Laboratory data

- HgTe (F-43m, zincblende, semimetal, cryogenic temperature): gap (negative if inverted) (experimental) -0.304 eV
- Cd3As2 (tetragonal): gap (negative if inverted) (experimental) -0.1 eV
- HgTe (approximate): gap (negative if inverted) (experimental) -0.3 eV